Values from experiment

| formula | bond length [Å], lab-measured |
|---|---|
| PbFCl (P4/nmm, matlockite, for Pb-F) | 2.5 |
| DyMn2Si2 (I4/mmm, ThCr2Si2 type, for Mn-Si) | 2.3 |
| P3N3Cl5F (cyclic trimer, orthorhombic, molecular crystal, for P-N) | 1.6 |
| PtS (sulfided Pt/Re catalyst on alumina, for Pt-S) | 2.3 |